Experimental results

Ni(H2O)6(Sb(OH)6)2 | measured | unit cell a = 16.05 Å, c = 9.79 Å
WO3 (tetragonal, polymorph stable above 1013 K) | measured | unit cell a = 5.25 Å, c = 3.91 Å
Al(OH)3 (gibbsite) | measured | unit cell a = 8.641 Å, b = 5.07 Å, c = 9.719 Å
ZnO (film, textured sputtered film, 5% O2 in plasma gas, O/Zn 0.95) | measured | unit cell c = 5.208 Å
NbS2 (trigonal prismatic coordination) | measured | unit cell a = 3.31 Å
ZnS (R3m, matraite (gamma)) | measured | unit cell a = 3.8 Å, c = 9.4 Å
Nb3Au (Pm-3n, polycrystal, W3O type (cP8)) | measured | unit cell a = 5.211 Å
MgSiO3 (clinoenstatite, 298 K) | measured | unit cell a = 9.62 Å, b = 8.825 Å, c = 5.188 Å
HoCo3H1.07 (R-3m, powder, PuNi3 type) | measured | unit cell a = 4.988 Å, c = 25.79 Å
NaAl3Si3O10(OH)2 (paragonite) | measured | unit cell a = 5.15 Å, b = 8.88 Å, c = 19.28 Å
LaB6 (1573 K) | measured | unit cell a = 4.199 Å
Cr7Se8 (monoclinic, face-centred cell, F2/m setting) | measured | unit cell a = 12.67 Å, b = 7.37 Å, c = 11.98 Å
CsSeH (CsCl type) | measured | unit cell a = 4.437 Å
(SnS)1.20TiS2 (TiS2 (H) subcell of misfit layer compound, triclinic) | measured | unit cell a = 5.835 Å, b = 3.412 Å, c = 23.288 Å
Bi2WO6 (orthorhombic, 298 K) | measured | unit cell a = 5.457 Å, b = 5.436 Å, c = 16.427 Å
Ni(NO3)2(H2O)6 (triclinic, alternative cell setting with b and c interchanged) | measured | unit cell b = 11.91 Å, c = 7.65 Å
Cu2CdGeSe4 (β, orthorhombic) | measured | unit cell c = 6.564 Å
CdSnO3 (perovskite, monoclinic pseudocubic cell, 8 formula units) | measured | unit cell a = 7.8 Å
TaNi3 (TiCu3 type, orthorhombic) | measured | unit cell a = 5.114 Å, b = 4.25 Å, c = 4.542 Å
(NH4)2PbFe(NO2)6 | measured | unit cell a = 10.39 Å
LiBi (P4/mmm, AuCu type) | measured | unit cell a = 4.753 Å, c = 4.247 Å
UPt2 | measured | unit cell a = 5.6 Å, b = 9.68 Å, c = 4.12 Å
OsSe2 (cubic) | measured | unit cell a = 5.945 Å
Zn3As2 (tetragonal) | measured | unit cell a = 11.78 Å, c = 23.64 Å
Pb4Sb6S13 (robinsonite, triclinic) | measured | unit cell c = 3.971 Å
ZnGa2Te4 (I-4, thiogallate) | measured | unit cell a = 5.937 Å
Eu2CuO4 (I4/mmm, ceramic, T', sintered 1100 C, argon annealed 885 C) | measured | unit cell a = 3.903 Å, c = 11.904 Å
YBa1.9La0.1Ni0.1Cu2.9O7 (powder, orthorhombic, nominal oxygen content, 7±δ) | measured | unit cell a = 3.821 Å, b = 3.886 Å, c = 11.666 Å
Pb3Se2Br2 (cubic) | measured | unit cell a = 9.32 Å
MnNi0.5V1.5O4 (Fd-3m, spinel) | measured | unit cell a = 8.487 Å
Mg3Ag (P63/mmc) | measured | unit cell a = 4.88 Å, c = 7.79 Å
Pb5(AsO4)3Cl (clinomimetite, monoclinic) | measured | unit cell a = 10.18 Å, b = 7.46 Å, c = 20.372 Å